composition, source, heat capacity [J/(mol K)]
"SnO (tetragonal, 298 K)", experimental, 47.783